Values from experiment

Researchers measured BN (ceramic, c-BN) and found that its microindentation hardness is 50 GPa. Researchers measured BaB6 (load 1 N, 298 K) and found that its microindentation hardness is 29.4 GPa. Researchers measured Ag (film, electroplated coating material) and found that its microindentation hardness is 0.626 GPa. When YBa2Cu3O7 (ceramic, orthorhombic, 0.02 kg load, after explosive compaction, heavily twinned, oxygen-deficient) is measured, the microindentation hardness is 13 GPa. When Si3N4 ((0001) face, β, basal plane, 1 g load) is measured, the microindentation hardness is 22 GPa. Researchers measured Co3B (load 0.5 N, 298 K) and found that its microindentation hardness is 11.3 GPa. Researchers measured WB (load 0.5 N, 298 K) and found that its microindentation hardness is 36.3 GPa. When MgO (load 0.49 N) is measured, the microindentation hardness is 11.25 GPa. Researchers measured Mo2C (ceramic) and found that its microindentation hardness is 19 GPa. Researchers measured TaC (Fm-3m, NaCl type) and found that its microindentation hardness is 20.6 GPa. Researchers measured ZrN and found that its microindentation hardness is 19.83 GPa. Researchers measured Al2O3 (R-3c, corundum, synthetic sapphire, load 0.49 N) and found that its microindentation hardness is 26.675 GPa. Researchers measured Cr2O3 (ceramic) and found that its microindentation hardness is 29 GPa. When Cu2GeS3 (298 K) is measured, the microindentation hardness is 4.55 GPa. When MoB (δ, tetragonal) is measured, the microindentation hardness is 15.7 GPa. When TiB2 is measured, the microindentation hardness is 34 GPa.